Experimental results

As measured, NaBaPO4 (tetragonal) is found to have a unit cell of a = 7.976 Å, c = 8.287 Å. YbTe (Fm-3m) was studied experimentally, and its unit cell equals a = 6.359 Å. As measured, CuAl6(PO4)4(OH)8(H2O)4 (turquoise, triclinic) is found to have a unit cell of a = 7.48 Å, b = 9.95 Å, c = 7.68 Å. As measured, Fe (fcc) is found to have a unit cell of a = 3.65 Å. Gd2Co7B3 (P6/mmm, 298 K) was studied experimentally, and its unit cell equals a = 5.078 Å. NaAg2 (Fd-3m, MgCu2 type) was studied experimentally, and its unit cell equals a = 7.91 Å. Hf(HPO4)2(H2O) (powder, α) was studied experimentally, and its unit cell equals a = 9.014 Å, b = 5.257 Å, c = 15.477 Å. As measured, BaTaO2N (Pm-3m, perovskite) is found to have a unit cell of a = 4.113 Å. As measured, NdGaO3 (orthorhombic perovskite-like) is found to have a unit cell of a = 5.431 Å, b = 5.499 Å, c = 7.71 Å. As measured, GdFe2 (Fd-3m, MgCu2 type) is found to have a unit cell of a = 7.396 Å. Na6Al6Si6O24(H2O)8 (P-43n, powder, sodalite) was studied experimentally, and its unit cell equals a = 8.848 Å. As measured, NiSeO4(H2O) is found to have a unit cell of a = 7.534 Å, b = 7.951 Å, c = 6.975 Å. Ne (Fm-3m, fcc, below -248.587 C) was studied experimentally, and its unit cell equals a = 4.462 Å. As measured, TaBr5 (powder, orthorhombic) is found to have a unit cell of c = 18.66 Å. TiNbMoTaW was studied experimentally, and its unit cell equals a = 3.24 Å. HgBa2Ca2Cu3O8 (Hg-1223, underdoped, weak intergrowths, 293 K) was studied experimentally, and its unit cell equals c = 15.72 Å.